- Al (chemical diffusion, 0-0.5 at% Si, for Si, 738 to 873 K): activation energy of diffusion (lab-measured) 30.5 kcal/mol
- Cr0.51Fe0.49 (for Cr, 1273 to 1548 K): activation energy of diffusion (lab-measured) 70 kcal/mol
- Fe (Fm-3m, γ, for Cr, 1173 to 1723 K): activation energy of diffusion (lab-measured) 69.7 kcal/mol
- Ti (polycrystal, β, high-activation-energy term of two-exponential fit, for Sn, 1223 to 1873 K): activation energy of diffusion (lab-measured) 69.2 kcal/mol
- Fe0.1Pd0.9 (chemical interdiffusion, for Fe, 1373 to 1523 K): activation energy of diffusion (lab-measured) 55.6 kcal/mol
- Ge (for Ge, 673 to 1173 K): activation energy of diffusion (lab-measured) 68.5 kcal/mol
- Ni0.555Al0.445 (Pm-3m, B2, for Co, 1323 to 1623 K): activation energy of diffusion (lab-measured) 47.1 kcal/mol
- Zr (β (bcc), low-temperature term of two-exponential fit, for Zr): activation energy of diffusion (lab-measured) 30.7 kcal/mol